Experimental results

| composition | formation enthalpy [kJ/mol], measured |
|---|---|
| MgAl2O4 (Fd-3m, spinel, internally consistent dataset, optimised value, 298 K) | -2300.3 |
| BaCrO4 (298 K) | -1446 |